Measured properties

[lab-measured] C (diamond, CVD-grown wafer, 118 K): thermal conductivity = 5300 W/(m K)
[lab-measured] LiB3O5 (orthorhombic): thermal conductivity = 3.5 W/(m K)